When GaP (isoelectronic electron trap, ground state, in complex with Cu acceptor, for NN1 nitrogen pair) is measured, the defect level below the conduction band is 0.13 eV.